Experimental results

| formula | static permittivity, experimental |
|---|---|
| NH4H2PO4 (tetragonal, along c, 298 K) | 15.5 |